Reported measurements

| formula | density [g/cm³], measured |
|---|---|
| Y3Al5O12 (Yb-doped) | 4.56 |
| Ca10B6C2N10 (cubic, X-ray density) | 2.5827 |